Experimental results

formula	defect level above the valence band (experimental) [eV]
Si (for CoB pair)	0.46
Si (double donor, for Ta)	0.19
SiC (P63mc, 4H, irradiated p-type, possibly boron plus carbon vacancy, for B-related D-centre)	0.55
Si (shallow acceptor, for In)	0.156
SiC (film, 4H, acceptor, approximate, epilayer, for Al)	0.22
Ge (acceptor, for Au)	0.55
GaN (acceptor, -/0 transition, C on N site, for C)	0.916
Si (donor, pair axis <111>, for Fe-Ga pair)	0.25
CuInSe2 (film, optical threshold, Lucovsky fit, attributed to divacancy, for Se-Cu divacancy)	0.87
Ge (acceptor, second ionization level (E2), for Zn)	0.09
SiC (P63mc, film, 6H, boron-related deep centre, for B)	0.58
Si (donor, substitutional, for Co)	0.4
Si (donor, <111> pair, for Fe-B pair)	0.1
Si (acceptor, for Hg)	0.81
GaAs (acceptor, for Ge, 12 to 300 K)	0.038
CdS (shallow acceptor, within electron-irradiation-induced triple centre, identification argued from model, for S interstitial, 77 K)	0.14
CdTe (single donor (0/+), for V)	0.74
GaAs (acceptor, for Si)	0.035
Ge (acceptor, for Cd, 20 K)	0.06
GaP (donor, substitutional, for Ti, 77 to 350 K)	1
GaP (donor level, counted from valence band top, for O)	1.4515
GaN (film, acceptor, heavily doped epilayer (2e19 cm-3 Mg), fit with microcanonical distribution including excited states, for Mg)	0.16
GaAs (shallow acceptor, Ga site, for Zn)	0.031
SiC (P63mc, 6H, acceptor, isolated substitutional boron, for B)	0.3
SiC (P63mc, 6H, donor, V4+/V5+, approximate, for V)	1.6
Si (acceptor, substitutional, for Zn, 298 K)	0.33
CdTe (acceptor, presumed Te site, for Bi)	0.3
Si ((0/-), proposed identity, for interstitial chromium-substitutional boron pair)	0.28
Ge (acceptor, for Fe)	0.45
GaAs (F-43m, zincblende, acceptor, for Cu)	0.15
C (Fd-3m, diamond, acceptor, low doping, for B)	0.37
Ge (acceptor, substitutional, for Ga)	0.011